Experimental results

| composition | grain-boundary energy [J/m²], measured |
|---|---|
| TiO2 (polycrystal, grain-boundary excess enthalpy, nanocrystalline, 34 nm grains, high-pressure consolidated) | 1.3 |
| Al (interfacial enthalpy, larger than the free energy) | 0.6 |
| Fe (fcc, high-angle) | 0.76 |
| Sn (polycrystal, average high-angle boundary, free energy, 496 K) | 0.16 |
| Fe (Fm-3m, γ, random high-angle boundary, 1623 K) | 0.76 |
| Ni (general grain boundary) | 0.87 |
| Au (disordered grain boundary) | 0.36 |
| Al2O3 (high-angle boundary, derived from measured surface energy and dihedral angle, 1473 K) | 0.73 |
| Nb (polycrystal, average high-angle boundary, free energy, 2523 K) | 0.76 |
| Ag (Fm-3m, fcc, incoherent twin boundary) | 0.13 |
| Ag (polycrystal, general high-angle boundary, 1223 K) | 0.38 |
| Ni (polycrystal, low-angle tilt boundary, average misorientation 1.9 degrees, 1333 K) | 0.38 |
| Cu | 0.65 |